Experimental results

formula, source, heat of fusion [kJ/mol]
Bi, experimental, 10.91